Measured properties

CaAl2SiO6 (Ca-Al pyroxene, 298.15 K) by measurement -> standard entropy 141.61 J/(mol K)
Tl6SBr4 (298 K) by measurement -> standard entropy 644 J/(mol K)